Values from experiment

According to lab measurements, CaF2 (Fm-3m, at 650 nm, fluorite, 293 K) has a refractive index of 1.4. In the laboratory, B2O3 (amorphous, glass) shows a refractive index of 1.5. According to lab measurements, Mg2(CO3)(HBO3)(H2O)5 (at 589 nm, canavesite, middle principal value) has a refractive index of 1.5. According to lab measurements, CdS (film, at 550 nm) has a refractive index of 2.5. In the laboratory, Sb2Te3 (trigonal) shows a refractive index of 9. In the laboratory, NaCl (at 200 nm, halite) shows a refractive index of 1.8. According to lab measurements, KI (Fm-3m, at 486 nm, rock-salt) has a refractive index of 1.7. According to lab measurements, Ca1.97Al1.59Mn1.45Si2.98O12(OH) (at 589 nm, epidote, synthetic, middle principal value) has a refractive index of 1.8. According to lab measurements, Na2H2P2O6(H2O)6 (at 671 nm, middle principal value) has a refractive index of 1.5. According to lab measurements, CuCl (F-43m, at 550 nm, zincblende) has a refractive index of 2. According to lab measurements, CsTi(SO4)2(H2O)12 (at 670.8 nm, alum) has a refractive index of 1.5. According to lab measurements, Nd2GeO5 has a refractive index of 1.9.